Measured properties

Researchers measured HoBa2Cu3O6.8 (powder, Ho ordering, nuclear induced) and found that its magnetic order is antiferromagnetic.
When Gd2PdSi3 is measured, the magnetic order is antiferromagnetic.